Measured properties

Measurements on Fe (torsion about the rod axis, along [111]) yield a shear modulus of 61 GPa. By experiment, one obtains for SiC (ceramic) a shear modulus of 187 GPa. By experiment, one obtains for MgO a shear modulus of 128.3 GPa. Measurements on ZnF2 (P42/mnm, rutile, Hill average of single-crystal constants, 298 K) yield a shear modulus of 39.33 GPa. By experiment, one obtains for Ge33As12Se55 (amorphous) a shear modulus of 8.9 GPa. By experiment, one obtains for Zr0.83Ce0.17O2 (P42/nmc, ceramic, tetragonal, 99.9% dense) a shear modulus of 73.16 GPa. Measurements on Ni (polycrystal, constant flux density B) yield a shear modulus of 77 GPa. Measurements on Cu (fcc) yield a shear modulus of 46 GPa.